Laboratory data

- TiO2 (P42/mnm, rutile, at 10 GHz, grade R): static permittivity (experimental) 84
- HoFeO3 (real part, at submillimetre wavelengths (100-1000 GHz), near AF-mode AFMR, along b, 300 K): static permittivity (experimental) 23
- ZrSiO4 (zircon, along c): static permittivity (experimental) 13
- MgAl2O4 (spinel): static permittivity (experimental) 8.4
- LiH3(SeO3)2 (tensor component 33, along c, 298 K): static permittivity (experimental) 46
- Ca5Nb2TiO12 (Pnma, ceramic, orthorhombic complex perovskite, microwave frequency (about 4 GHz)): static permittivity (experimental) 48
- CaNd0.5Nb0.5O3 (ceramic, microwave frequency): static permittivity (experimental) 25
- Ca(Li0.3333Nb0.6667)O3 (ceramic, microwave frequency, oxygen-deficient O3-δ): static permittivity (experimental) 30
- SrZrO3 (at microwave frequency): static permittivity (experimental) 30
- ZnS (cubic (-43m), clamped and unclamped): static permittivity (experimental) 8.3
- Ge (at high frequency): static permittivity (experimental) 16
- BN (ceramic, at 60 Hz): static permittivity (experimental) 4.2
- GaAs (at 1 GHz): static permittivity (experimental) 13
- NH4H2PO4 (clamped, in the basal plane): static permittivity (experimental) 56
- PbBi2Ta2O9 (ceramic, small-signal, approximate, 298 K): static permittivity (experimental) 180
- CdF2 (at 0.1-10 MHz, 300 K): static permittivity (experimental) 8.3
- Ba0.6Sr0.4TiO3 (film, 5 mol% Mg doped, at 100 MHz, polycrystalline film annealed at 750 C): static permittivity (experimental) 386
- Bi0.62Pb0.38Mg0.31Ti0.69O3 (ceramic, perovskite, at 1 kHz, sintered at 1075 °C, 298 K): static permittivity (experimental) 625
- AgGaS2 (in the basal plane): static permittivity (experimental) 8.5
- GaAs (F-43m, zincblende, clamped): static permittivity (experimental) 12
- KBr: static permittivity (experimental) 4.8
- RbHSO4 (orthorhombic, along b): static permittivity (experimental) 8
- La2S3 (at 1 kHz): static permittivity (experimental) 20
- Ba4.2Nd9.2Ti18O54 (ceramic, at 3 GHz, randomly oriented grains): static permittivity (experimental) 87